Q: What static permittivity has been measured for BeO (ceramic, 99.5% BeO, density 2.87 g/cm3, at 10 GHz)?
A: 6.6.